Experiment gives K4Sn3Se8 (orthorhombic) a unit cell of a = 27.77 Å.
Experiment gives (SnSe)1.15(V1.38Se2)5 (film, VSe2 sublattice of misfit layer compound) a unit cell of a = 3.4 Å.
Experiment gives Zn2Mo3O8 (hexagonal) a unit cell of a = 5.78 Å, c = 9.91 Å.
Experiments find that Bi2Sr2CuO6 (subcell, nonconventional Amaa setting) has a unit cell of a = 5.36 Å, b = 5.37 Å, c = 24.62 Å.
Experiment gives Ni2ZrAl (Fm-3m, Cu2MnAl type) a unit cell of a = 6.12 Å.
Experiment gives Rb2TeCl6 (Fm-3m, K2PtCl6 type) a unit cell of a = 10.23 Å.
Experiment gives YVO4 (I41/amd, zircon) a unit cell of a = 7.12 Å, c = 6.29 Å.
Experiments find that Pt3Mo (P4/mmm) has a unit cell of a = 3.9 Å, c = 3.94 Å.
Experiments find that PbO (massicot (yellow), 300 K) has a unit cell of a = 5.49 Å, b = 4.75 Å, c = 5.89 Å.
Experiments find that K2PaF7 has a unit cell of a = 13.76 Å, b = 6.74 Å, c = 8.14 Å.
Experiment gives SiC (β) a unit cell of a = 4.35 Å.
Experiment gives Mg8.42Fe0.56(SiO4)4F1.04(OH)0.93 (clinohumite, P21/b setting, a unique, alpha 100.786 deg) a unit cell of a = 4.74 Å, b = 10.25 Å, c = 13.66 Å.
Experiment gives Al3Cu4 (ζ2) a unit cell of a = 7.07 Å, b = 4.08 Å, c = 10.02 Å.
Experiments find that FeAl2O4 (Fd-3m, spinel) has a unit cell of a = 8.15 Å.
Experiments find that BiFe3(PO4)2(OH)6 (R-3m, alunite-type) has a unit cell of a = 7.01 Å, c = 16.34 Å.
Experiments find that NaSmSiO4 (I4/m) has a unit cell of a = 11.89 Å, c = 5.45 Å.